Laboratory data

H2O (ice, temperature not stated for ice) by measurement -> linear thermal expansion coefficient 51 10⁻⁶/K
TlBr (99.999% purity) by measurement -> linear thermal expansion coefficient 51.2 10⁻⁶/K
Bi (293 K) by measurement -> linear thermal expansion coefficient 14 10⁻⁶/K
Y0.99Nd0.01VO4 (I41/amd, zircon, Nd-doped, nominally 1 at%, along a) by measurement -> linear thermal expansion coefficient 4.43 10⁻⁶/K
Ga (α, orthorhombic, 293 K) by measurement -> linear thermal expansion coefficient 18 10⁻⁶/K
Bi (approximate, along c, 298 K) by measurement -> linear thermal expansion coefficient 16 10⁻⁶/K
SiO2 (cristobalite, mean over range including alpha-beta transition, 293 to 573 K) by measurement -> linear thermal expansion coefficient 50 10⁻⁶/K
MgAl2O4 (polycrystal, spinel, approximate mean value, 298 to 1273 K) by measurement -> linear thermal expansion coefficient 9 10⁻⁶/K